Laboratory data

- Ni3S2 (incongruent, melts with decomposition): melting point (lab-measured) 808 °C
- U: melting point (lab-measured) 1140 °C
- S (α-rhombic): melting point (lab-measured) 112.8 °C
- KI (Fm-3m, rock-salt): melting point (lab-measured) 682 °C
- Cr2O3 (hexagonal): melting point (lab-measured) 2400 °C
- LiAgSO4: melting point (lab-measured) 575 °C
- ClF3 (solid): melting point (lab-measured) -76.3 °C
- NaNO3: melting point (lab-measured) 305 °C
- Na2SO4: melting point (lab-measured) 881 °C
- Si (diamond cubic): melting point (lab-measured) 1414 °C
- CaBr2: melting point (lab-measured) 741 °C
- La2C3 (I-43d, Pu2C3 type, incongruent, peritectic): melting point (lab-measured) 1415 °C
- Ca0.19Fe1.81SiO4: melting point (lab-measured) 1150 °C
- LaB6 (Pm-3m, approximate): melting point (lab-measured) 2715 °C
- CsPbF3 (congruent): melting point (lab-measured) 725 °C
- Zr: melting point (lab-measured) 1836 °C
- Os (P63/mmc, hcp): melting point (lab-measured) 3000 °C
- LiH: melting point (lab-measured) 685 °C
- CdF2 (Fm-3m, fluorite): melting point (lab-measured) 1078 °C
- Bi4Ge3O12 (cubic): melting point (lab-measured) 1050 °C
- Na2CO3(H2O)10 (rapidly loses water of crystallization): melting point (lab-measured) 33 °C
- KVO3: melting point (lab-measured) 522 °C
- Na2HPO4(H2O)7 (incongruent (peritectic)): melting point (lab-measured) 48 °C
- ICN (in sealed tube): melting point (lab-measured) 146.5 °C